Measured properties

As measured, InP (hole trap, In site, for Mn) is found to have a defect level above the valence band of 0.25 eV.